Values from experiment

As measured, Cu (polycrystal, 10 mN load, about 500 nm depth, 298 K) is found to have a nanoindentation hardness of 1.68 GPa.

As measured, NbTaMoW (film, bcc, ion beam sputtered coating) is found to have a nanoindentation hardness of 22.8 GPa.